| compound | refractive index, measured |
|---|---|
| SiO2 (at 589 nm, keatite, anisotropic crystal) | 1.52 |
| KAlSi3O8 (C2/m, at 589 nm, orthoclase, greatest principal value) | 1.526 |
| CuFe2(PO4)2(OH)2 (at 589 nm, greatest principal value) | 1.945 |
| Al2O3 (at 690 nm, ruby, Cr-doped, along c) | 1.7555 |
| Ta2O5 (amorphous, film, at 400 nm, substrate 250 C) | 2.25 |
| CaMn6Si3O16(H2O)7 (at 589 nm, bostwickite, greatest principal value) | 1.8 |
| P2O5 (at 589 nm, orthorhombic, greatest principal value) | 1.589 |
| Ca5(PO4)3F (P63/m, at 589 nm, fluorapatite, along c) | 1.6316 |
| Al2PO4(OH)3 (at 589 nm, augelite, natural crystal, White Mountain, California, middle principal value) | 1.574 |
| SiC (P63mc, at 589 nm, moissanite, hexagonal, Z = 6, along c) | 2.697 |
| ZrSiO4 (I41/amd, at 590 nm, zircon, high zircon, in the basal plane) | 1.96 |
| Na2S2O6(H2O)2 (single listed value) | 1.4953 |
| (ZrO2)0.88(Y2O3)0.12 (at 633 nm, cubic, 77 K) | 2.1546 |
| Na3AlF6 (P21/c, at 589 nm, α, cryolite, middle principal value) | 1.3389 |
| NiCl2(H2O)6 (C2/m, at 589 nm, nickelbischofite, greatest principal value) | 1.644 |
| Y4Al(SiO4)2(OH)2F5 (P1, at 589 nm, kuliokite-(Y), least principal value) | 1.656 |